Measured properties

When Ni (273.15 K) is measured, the thermal conductivity is 95.2 W/(m K).
Researchers measured Pu (β, 473 K) and found that its thermal conductivity is 8.67 W/(m K).
When Cu (approximate, near room temperature, 298 K) is measured, the thermal conductivity is 386 W/(m K).
Researchers measured Y2O3 (Ia-3, bixbyite, 92 K) and found that its thermal conductivity is 52 W/(m K).
Researchers measured Ta5Si3 (293 K) and found that its thermal conductivity is 9.965 W/(m K).
When Ir (673 K) is measured, the thermal conductivity is 135.8 W/(m K).
Researchers measured KBr (sample pressed at 8000 atm, 83 K) and found that its thermal conductivity is 9.2 W/(m K).
Researchers measured Si3N4 and found that its thermal conductivity is 28 W/(m K).
When AlN (hexagonal, 293 K) is measured, the thermal conductivity is 185 W/(m K).
Researchers measured Al and found that its thermal conductivity is 227 W/(m K).
When Fe (commercial-purity iron, 273 to 373 K) is measured, the thermal conductivity is 73.2 W/(m K).
Researchers measured ZrB2 and found that its thermal conductivity is 85 W/(m K).
Researchers measured SiC (ceramic, ceramic of density 2.9 g/cm3) and found that its thermal conductivity is 81 W/(m K).
When Se (γ, hexagonal, 298 K) is measured, the thermal conductivity is 2.48 W/(m K).
When Al (fcc, 293 K) is measured, the thermal conductivity is 239 W/(m K).
When Ni (800 K) is measured, the thermal conductivity is 67 W/(m K).
Researchers measured Be3Al2Si6O18 (beryl, natural mineral, 83 K) and found that its thermal conductivity is 8.8 W/(m K).
Researchers measured Ni (99.9% pure, 293 K) and found that its thermal conductivity is 90 W/(m K).
When PbTe (300 K) is measured, the thermal conductivity is 2.3 W/(m K).
Researchers measured Cu0.71Zn0.29 (70/30 brass by weight, 294 K) and found that its thermal conductivity is 109 W/(m K).
When CoFe2O4 (Fd-3m, inverse spinel, approximate value, 298 K) is measured, the thermal conductivity is 6.28 W/(m K).
When Fe2O3 (298 K) is measured, the thermal conductivity is 15 W/(m K).
When Mo (2473 K) is measured, the thermal conductivity is 86.2 W/(m K).
When ZnSb (p-type, doped thermoelectric material, 473 K) is measured, the thermal conductivity is 1.6 W/(m K).